Values from experiment

## UN (Fm-3m, rock-salt)
Measured results
unit cell: a = 4.9 Å

## O2 (γ-O)
Measured results
unit cell: a = 6.83 Å

## LuBr3 (R-3, FeCl3 type)
Measured results
unit cell: a = 6.95 Å, c = 19.109 Å

## Pb((UO2)3O3(OH)2)(H2O)3 (masuyite)
Measured results
unit cell: a = 12.241 Å, b = 7.008 Å, c = 6.983 Å

## NH3 (P213, cubic)
Measured results
unit cell: a = 5.19 Å

## Ni3Ti (P63/mmc, η, D0_24)
Measured results
unit cell: a = 5.093 Å, c = 8.276 Å

## SnS
Measured results
unit cell: a = 4.339 Å, b = 11.202 Å, c = 3.988 Å

## RbMnTi3O8 (hollandite type, idealised formula, actual phase Rb-deficient RbxMnxTi4-xO8)
Measured results
unit cell: a = 10.206 Å, c = 2.957 Å

## LiGa (Fd-3m, NaTl type)
Measured results
unit cell: a = 6.21 Å

## Ba (Im-3m, α, bcc, 298 K)
Measured results
unit cell: a = 5.023 Å

## Ca(Cu0.66Zn0.34)4(OH)6(SO4)2(H2O)3 (serpierite)
Measured results
unit cell: a = 22.186 Å, b = 6.25 Å, c = 21.853 Å

## AgLa (Pm-3m, CsCl type)
Measured results
unit cell: a = 3.79 Å

## CsGdSiS4 (orthorhombic)
Measured results
unit cell: a = 6.375 Å, b = 6.698 Å, c = 17.709 Å

## NH4Cl (Fm-3m, NaCl type, 523 K)
Measured results
unit cell: a = 6.52 Å

## Be2(OH)BO3 (hambergite)
Measured results
unit cell: a = 9.73 Å, b = 12.18 Å, c = 4.42 Å

## Al2O3 (rhombohedral)
Measured results
unit cell: a = 4.76 Å